Laboratory data

formula & method & linear thermal expansion coefficient [10⁻⁶/K] \\
\hline
CdCO3 (along a) & experiment & -2.13 \\
Pt0.8Ir0.2 (293 K) & experiment & 8.26 \\